compound	resistivity (experimental) [μΩ cm]
Ta (900 K)	42
VC (face-centred cubic)	60
Re (P63/mmc, hcp, 2573 K)	109
Ce (298 K)	75.3
Hf (P63/mmc, hcp, 273 K)	34.1
Ho (298 K)	81.4
Li (Im-3m, bcc, 295 K)	9.35
VC (fcc)	156